Reported measurements

| formula | Curie temperature [K], experimental |
|---|---|
| GdFe5 (P6/mmm, CaCu5 type) | 455 |